{"formula": "HoMn1.5Ni3.5 (F-43m, AuBe5 type)", "source": "experimental", "unit cell": "a = 6.97 Å"}
{"formula": "Bi4Ti3O12 (Aurivillius, B2cb)", "source": "experimental", "unit cell": "a = 5.44 Å"}
{"formula": "Al2Be3Si6O18 (P6/mcc, beryl)", "source": "experimental", "unit cell": "c = 9.2 Å"}
{"formula": "Cd (P63/mmc, polycrystal, hcp, 298 K)", "source": "experimental", "unit cell": "a = 2.98 Å, c = 5.62 Å"}